Reported measurements

C (Fd-3m, diamond, extrapolated to 0 K, calorimetric) by measurement -> Debye temperature 2219 K
Sm0.91Y0.09S (black, calorimetric) by measurement -> Debye temperature 268 K
Ba8Zn5.7Ge40 (from thermal expansion; 0.3 framework vacancies per cell) by measurement -> Debye temperature 220 K
ReSi (P213, FeSi type, extrapolated to 0 K, calorimetric) by measurement -> Debye temperature 420 K
Mo (enriched isotope Mo-92, calorimetric) by measurement -> Debye temperature 458 K
Ti0.596Nb0.404 (derived from measured elastic constants by VRH averaging, elastic) by measurement -> Debye temperature 291 K
C (Fd-3m, diamond, average over temperature range, calorimetric) by measurement -> Debye temperature 1860 K
As (low-temperature limit, calorimetric, 0 K) by measurement -> Debye temperature 275 K